Reported measurements

composition, source, band gap [eV]
AgIn5S8 (300 K), experimental, 1.8
PbVO2(SeO3)F (orthorhombic), experimental, 2.69
"CdSe (F-43m, zincblende, 300 K)", experimental, 1.7
"CuInSe2 (film, solar cell absorber, average in depletion region, external quantum efficiency)", experimental, 0.99
Bi2GdNbO7, experimental, 2.13
ZnS (n-type), experimental, 3.8
"CuInSnSe4 (film, spray pyrolysis)", experimental, 0.9
"GaSb (F-43m, zincblende, extrapolated to 0 K, electrical measurements, 0 K)", experimental, 0.82
"NiO (approximate, p-type)", experimental, 3.6
GaAs (E0 gap), experimental, 1.51
"GaAs (direct, approximate, energy of the gamma valley)", experimental, 1.4
"InSb (F-43m, zinc blende, direct, 298 K)", experimental, 0.17
"Si (indirect, 303 K)", experimental, 1.14
RbNdNb2O7 (powder), experimental, 3.7
"Mg2Sn (Fm-3m, antifluorite, indirect, 298 K)", experimental, 0.18
BN (cubic), experimental, 6.4